As measured, Cr2N (film, ion-plasma coating on steel, glow-discharge cleaned, 298 K) is found to have a work function of 3.45 eV.
As measured, Tb is found to have a work function of 3.4 eV.
As measured, W (most close-packed face) is found to have a work function of 5.3 eV.
CeB6 ((100) face, activated above 1800 K, 300 K) was studied experimentally, and its work function equals 2.5 eV.
Se was studied experimentally, and its work function equals 5.9 eV.
W ((411) face, recrystallized drawn wire, 298 K) was studied experimentally, and its work function equals 4.4 eV.
As measured, Ta (Im-3m, (001) face, bcc) is found to have a work function of 4.15 eV.
Cu ((111) face) was studied experimentally, and its work function equals 4.85 eV.
As measured, Pt ((110) face) is found to have a work function of 5.67 eV.
As measured, Ti (polycrystal, from Richardson plot) is found to have a work function of 3.9 eV.
As measured, K (polycrystal or average over low-index faces) is found to have a work function of 2.3 eV.
GaAs (F-43m, zincblende) was studied experimentally, and its work function equals 4.71 eV.
As measured, Ge ((111) face, freshly cleaved surface) is found to have a work function of 4.79 eV.
GaAs was studied experimentally, and its work function equals 4.9 eV.
As measured, Cu (approximate value) is found to have a work function of 4.7 eV.
As measured, Ag (in vacuum, literature value) is found to have a work function of 4.28 eV.